Measured properties

In the laboratory, LaErO3 (orthorhombic perovskite) shows a Néel temperature of 2.4 K.
According to lab measurements, MgV2O4 (spinel) has a Néel temperature of 45 K.
According to lab measurements, YbFeO3 (Fe sublattice ordering) has a Néel temperature of 629 K.
In the laboratory, Tm (polycrystal, hcp, approximate, zero field, onset of spiral order) shows a Néel temperature of 60 K.
In the laboratory, La2CuO4 (Cmce, orthorhombic Bmab, maximum value, at zero excess oxygen) shows a Néel temperature of 328 K.
According to lab measurements, MnS (f.c.c., weighted mean of several measurement methods) has a Néel temperature of 165 K.
According to lab measurements, NdNiO3 (perovskite, Ni spin ordering) has a Néel temperature of 201 K.
In the laboratory, LaMnO3 (approximate) shows a Néel temperature of 140 K.
According to lab measurements, NdNiO3 (approximate; first-order, coincides with insulator-metal transition) has a Néel temperature of 200 K.
In the laboratory, Dy (P63/mmc, hcp, paramagnetic to helical) shows a Néel temperature of 176 K.
According to lab measurements, Y3Fe5O12 (amorphous, roller-quenched flakes, under 3% crystalline) has a Néel temperature of 40 K.
According to lab measurements, LaMn7O12 (AA'3B4O12 ordered perovskite, B-site Mn3+ sublattice) has a Néel temperature of 78 K.
According to lab measurements, CoTa3S6 has a Néel temperature of 35 K.
According to lab measurements, DyCo2Si2 (polycrystal) has a Néel temperature of 19 K.
According to lab measurements, HoAu (in 2.3 kOe field) has a Néel temperature of 10 K.
According to lab measurements, MnO2 (P42/mnm, rutile, weighted mean of several measurement methods) has a Néel temperature of 86 K.